{"formula": "DyCrO4 (I41/amd, zircon)", "source": "experimental", "magnetic order": "ferromagnetic"}
{"formula": "Fe3O4 (Fd-3m, magnetite, inverse spinel)", "source": "experimental", "magnetic order": "ferrimagnetic"}